- PbMoO4: elastic constant C16 (measured) -15.8 GPa